Reported measurements

When K4Fe(CN)6 (Cmmm, orthorhombic) is measured, the density is 2 g/cm³.

When TaC (fcc) is measured, the density is 14 g/cm³.

Researchers measured SiO2 (α-quartz, X-ray density, 293 K) and found that its density is 2.6 g/cm³.

Researchers measured BaTiO3 and found that its density is 6 g/cm³.

When Co2P is measured, the density is 7.5 g/cm³.

Researchers measured CaHPO4(H2O)2 (Cc, brushite) and found that its density is 2.3 g/cm³.

Researchers measured AlH(UO2)(PO4)(OH)3(H2O)4 (ranunculite) and found that its density is 3.4 g/cm³.

Researchers measured LiInP2O7 (monoclinic, calculated from lattice parameters) and found that its density is 3.6 g/cm³.